compound & method & refractive index \\
\hline
HgCl (at 589 nm, calomel, tetragonal, in the basal plane) & experiment & 1.973 \\
Na2CaMg5Si8O22F2 (at 589 nm, fluor-richterite, monoclinic amphibole, greatest principal value) & experiment & 1.622 \\
LiTaO3 (R3c, at 600 nm, in the basal plane, 298 K) & experiment & 2.1834 \\
SiO2 (at 627.82 nm, α-quartz, along c, 291 K) & experiment & 1.5519 \\
PbTe (film, in infrared transparent range) & experiment & 5.6 \\
CuFe4(OH)2(SO4)6(H2O)20 (at 589 nm, middle principal value) & experiment & 1.575 \\
Na2Mg3Al2Si8O22(OH)2 (at 589 nm, glaucophane, least principal value) & experiment & 1.634 \\
S (at 589 nm, rhombic α, least principal value, 298 K) & experiment & 1.957 \\
FeAsO4(H2O)2 (at 589 nm, scorodite) & experiment & 1.79 \\
NH4MnF3 (Pm-3m, cubic perovskite, visible range) & experiment & 1.49 \\
Ge (at 1880 nm) & experiment & 4 \\
KDy(SO4)2(H2O) (P21/c, at 488 nm, middle principal value, 298 K) & experiment & 1.579 \\